{"formula": "Y (older Pb reference scale, along c, 273 K)", "source": "lab-measured", "Seebeck coefficient [μV/K]": -0.5}
{"formula": "Al69.7Ni20.3Co10 (decagonal quasicrystal, in quasiperiodic plane, in the basal plane, 298 K)", "source": "lab-measured", "Seebeck coefficient [μV/K]": 4}
{"formula": "Sb2Te3 (R-3m, film, 7.7e+19 carriers per cm³, rhombohedral, p-type, stoichiometric polycrystalline film, 298 K)", "source": "lab-measured", "Seebeck coefficient [μV/K]": 90}
{"formula": "Ba6Ga3.75Ge21.25 (clathrate-IX, metallic conduction, 0.25 excess electrons per formula, 943 K)", "source": "lab-measured", "Seebeck coefficient [μV/K]": -150}